compound & method & refractive index \\
\hline
ZnSe (film, at 500 nm) & experiment & 2.7 \\
NiCl2(H2O)6 (at 589 nm, nickelbischofite, single value for biaxial crystal) & experiment & 1.6 \\
LiAlSiO4 (at 589 nm, low eucryptite, trigonal, in the basal plane) & experiment & 1.6 \\
Na2ZrSi2O7 (P-1, at 589 nm, parakeldyshite, least principal value) & experiment & 1.7 \\